{"formula": "HIO3 (α)", "source": "measured", "elastic constant C12 [GPa]": 16.1}
{"formula": "Si (Fd-3m, diamond, 298 K)", "source": "measured", "elastic constant C12 [GPa]": 64.4}
{"formula": "Si (Fd-3m, diamond, p-type, 410 ohm cm, 298 K)", "source": "measured", "elastic constant C12 [GPa]": 63.93}
{"formula": "Er (P63/mmc, hcp, adiabatic, 300 K)", "source": "measured", "elastic constant C12 [GPa]": 29.26}